Task: give the experimental result for BaY0.5Ta0.5O3 (Fm-3m, (NH4)3FeF6 type).
Answer: unit cell a = 8.433 Å